compound	standard entropy (experimental) [J/(mol K)]
Ca2SiO4 (P21/c, larnite, 298 K)	127.6
Mg7Si8O22(OH)2 (anthophyllite, 298.15 K)	536
La2Se3 (298.15 K)	202.2
CrN (298.15 K)	37.71
AuF3 (298.15 K)	113
Mg2Al4Si5O18 (cordierite, 298 K)	406.9
FeWO4 (298 K)	131.6
VCl2 (hexagonal)	97
BeS (298 K)	31
CrB (orthorhombic, 298 K)	29
CaAl4O7 (298 K)	178
Ca4Al2(OH)14(H2O)6 (AFm, 298 K)	831.5